By experiment, one obtains for Yb (170Yb 84 keV line, absorber relative to source of Yb in Tm metal, for Yb) an isomer shift of -0.12 mm/s.
By experiment, one obtains for Co3O4 (Fd-3m, normal spinel, against BaSnO3; 1-2% Sn dopant, for Sn, 298 K) an isomer shift of 0.25 mm/s.
By experiment, one obtains for FeS2 (Pnnm, marcasite, against metallic iron, for Fe) an isomer shift of 0.277 mm/s.
Measurements on Ba0.2La0.8CoO3 (relative to Fe metal; high-energy line, high-spin trivalent site, for Fe, 721 K) yield an isomer shift of 0.39 mm/s.
By experiment, one obtains for Fe2TiO5 (powder, monoclinic, against iron metal, prepared at 750 °C for 20 h in chlorine, possible Cl substitution, for Fe, 298 K) an isomer shift of 0.33 mm/s.
By experiment, one obtains for FeSO4(H2O)7 (relative to iron metal, for Fe, 298 K) an isomer shift of 1.261 mm/s.
By experiment, one obtains for La0.5Sr0.5FeO3 (perovskite, relative to Fe foil, average Fe3.5+, for Fe, 300 K) an isomer shift of 0.19 mm/s.
By experiment, one obtains for Ti2O3 (Fe3+ dopant in Ti2O3, relative to Fe foil, for Fe) an isomer shift of 0.4 mm/s.
Measurements on SnI4 (relative to SnO2, for Sn, 80 K) yield an isomer shift of 1.55 mm/s.
Measurements on ThRu2 (powder, relative to Ru metal, for Ru, 4.2 K) yield an isomer shift of 0.022 mm/s.
By experiment, one obtains for RbSbF4 (relative to InSb, for Sb) an isomer shift of -4.02 mm/s.
By experiment, one obtains for FeS2 (Pnnm, marcasite, relative to metallic iron, for Fe, 298 K) an isomer shift of 0.26 mm/s.